Reported measurements

| composition | saturation magnetostriction [10⁻⁶], measured |
|---|---|
| Fe2.39Ti0.61O4 (titanomagnetite, spinel, along [100], 298 K) | 142.5 |
| Fe0.612Ni0.388 (polycrystal, 40 wt% Ni) | 15 |
| Tb3Fe5O12 (along [111], 298 K) | 12 |
| Fe0.209Co0.791 (polycrystal, 80 wt% Co) | 30 |